Measured properties

composition & method & cohesive energy [eV per atom] \\
\hline
MgO (atomization enthalpy at 298 K, from measured heats, 298 K) & experiment & 5.2 \\
Ge (0 K) & experiment & 3.9 \\
W (sublimation energy) & experiment & 8.8 \\
KCl & experiment & 3.2 \\
S (S8, enthalpy of atomisation at 298 K, 298 K) & experiment & 2.9 \\
NbC (Fm-3m, NaCl type) & experiment & 8.3 \\
K (sublimation energy) & experiment & 0.92 \\
In (298 K) & experiment & 2.5 \\